Reported measurements

By experiment, one obtains for La0.65Ca0.3Ag0.05MnO3 (Pnma, polycrystal, orthorhombic perovskite) a Curie temperature of 254 K.